Q: What optical gap has been measured for GeS2 (amorphous, approximate, 298 K)?
A: 3.2 eV.

Q: What optical gap has been measured for InP (near-intrinsic, 300 K)?
A: 1.26 eV.

Task: give the experimental result for Si0.8N0.2 (amorphous, film, hydrogenated, optical absorption).
Answer: optical gap 1.96 eV

Task: give the experimental result for Ge0.07GaN (P63mc, film, wurtzite, direct, sputtered at 120 W, nominal composition, UV-Vis Tauc plot, 298 K).
Answer: optical gap 3.05 eV